[experimental] TbCu2Si2 (I4/mmm, ThCr2Si2 type): Néel temperature = 11.5 K